Laboratory data

Researchers measured MnAu4 (I4/m, Ni4Mo type) and found that its Curie-Weiss temperature is 373 K.

Researchers measured Er2O2SO4 (powder) and found that its Curie-Weiss temperature is -9.3 K.

Researchers measured Ti10O19 (Curie-Weiss fit above the transition up to 500 K, with temperature-independent term) and found that its Curie-Weiss temperature is -210.1 K.

Researchers measured ErCo2Ge2 (I4/mmm) and found that its Curie-Weiss temperature is 8.7 K.

Researchers measured Mn2SiO4 and found that its Curie-Weiss temperature is -163 K.

Researchers measured Mn3Zn0.3Co0.7N (Pm-3m, polycrystal, antiperovskite) and found that its Curie-Weiss temperature is -220 K.

When ZnCr2O4 (cubic spinel, approximate) is measured, the Curie-Weiss temperature is -300 K.

When U0.6Gd0.4Ga2 (P6/mmm, AlB2 type) is measured, the Curie-Weiss temperature is 31 K.

Researchers measured Ti8O15 (Curie-Weiss fit with temperature-independent term, above the transition up to 500 K) and found that its Curie-Weiss temperature is -55.22 K.

Researchers measured Rh2MnIn (B2) and found that its Curie-Weiss temperature is 81 K.

When CdCr2S4 (Fd-3m, spinel) is measured, the Curie-Weiss temperature is 156 K.

When YbAs is measured, the Curie-Weiss temperature is -25 K.

When U0.90Gd0.10Al2 is measured, the Curie-Weiss temperature is 6 K.

When Co is measured, the Curie-Weiss temperature is 1430 K.

Researchers measured La0.952Mn0.952O3 (R-3c, rhombohedral perovskite) and found that its Curie-Weiss temperature is 129 K.

When Er2Ti2O7 (Fd-3m, pyrochlore) is measured, the Curie-Weiss temperature is -21.54 K.